Measured properties

| composition | bond length [Å], lab-measured |
|---|---|
| MgSO4(H2O)4 (water-sulfate bond with O...O 2.84 A, for O-H) | 0.97 |
| Fe16N2 (I4/mmm, α'', Fe(II) site, for Fe-N) | 1.93 |
| Ca5(PO4)3Cl (apatite, mean over PO4 tetrahedron, for P-O) | 1.534 |
| AuI (powder, tetragonal, for Au-I) | 2.62 |
| RbF (Fm-3m, rocksalt, for Rb-F, 293 K) | 2.815 |
| Cu3(CO3)2(OH)2 (azurite, M2 square pyramidal site, mean of four short bonds, for Cu-O) | 1.99 |
| NH4N3 (Pmna, within azide group, for N-N) | 1.17 |
| PaOBr3 (C2, to O(1), bridging oxygen, for Pa-O) | 2.14 |
| AlMn2B2 (Cmmm, AlMn2B2 type, for Al-B) | 2.3 |
| Ti50Ni25Cu25 (martensite, Cu K-edge fit, for Cu-Ti, 303 K) | 2.631 |
| CoSi2 (film, co-deposited on SiGe, annealed at 500 C, for Co-Si, 298 K) | 2.32 |
| CaS (Fm-3m, rock-salt, for Ca-S) | 2.845 |
| Au (for Au-Au) | 2.882 |
| S (monoclinic, within S8 ring, for S-S) | 2.06 |
| RbLiF2 (mean of 8 neighbours, for Rb-F) | 2.95 |
| Hg (trigonal, for Hg-Hg) | 3 |
| Hg6O2HCl3 (eglestonite, for Hg-Hg) | 2.52 |
| La (α, h.c.p. (c = 12.159 A), for La-La, 298 K) | 3.739 |
| Li6MoN4 (P42/nmc, fluorite-derived, Li(2) site, mean over 4 neighbours, for Li-N) | 2.12 |
| Tb2O3 (for Tb-O) | 2.3 |
| UO2 (Fm-3m, fluorite, approximate, for U-O) | 2.37 |
| Li2SnO3 (C2/c, β, for Sn-O) | 2.06 |
| CsI (Fm-3m, film, rock-salt, deposited from vapor on cleavage surfaces, for Cs-I) | 3.83 |
| Na2Fe(NO)(CN)5 (within nitrosyl ligand, for N-O) | 1.13 |
| Ba2(TiO)Si2O7 (short Ti=O bond, for Ti-O) | 1.66 |
| ZrF4 (average, for Zr-F) | 2.1 |
| Gd (Im-3m, β, bcc, phase stable above 1535 K, for Gd-Gd) | 3.51 |
| Ba3Cu2O4Cl2 (Pmma, Cu1-Cu2 distance along chain, for Cu-Cu, 127 K) | 2.429 |
| PdPS (PdPS type, for Pd-P) | 2.29 |
| NdN (Fm-3m, rocksalt, for Nd-N) | 2.5755 |
| Pu5Ir3 (I4/mcm, W5Si3 type, approximately stoichiometric, for Pu-Ir) | 2.85 |
| La0.67Ba0.22Sr0.11FeO3 (Pnma, powder, orthorhombic perovskite, shortest of three Fe-O distances, for Fe-O, 298 K) | 1.92 |